BN (ceramic, hexagonal, hot isostatically pressed, porosity up to 2%) by measurement -> Poisson's ratio 0.1
Au (polycrystal, annealed, commercial purity) by measurement -> Poisson's ratio 0.42
TiO2 (P42/mnm, rutile, Hill average from single-crystal constants, 298 K) by measurement -> Poisson's ratio 0.28
Ti (polycrystal, commercial-purity titanium, grades 1 and 2, 298 K) by measurement -> Poisson's ratio 0.32
C (Fd-3m, (111) face, diamond) by measurement -> Poisson's ratio 0.079
Y (hcp) by measurement -> Poisson's ratio 0.25
Zn (P63/mmc, hcp, approximate, 298 K) by measurement -> Poisson's ratio 0.23
As2S3 (amorphous) by measurement -> Poisson's ratio 0.29
Si (amorphous, 298 K) by measurement -> Poisson's ratio 0.22
ThO2 (density 9700 kg/m3, 303 K) by measurement -> Poisson's ratio 0.28
LiYF4 (I41/a) by measurement -> Poisson's ratio 0.32
NiTi (martensite) by measurement -> Poisson's ratio 0.33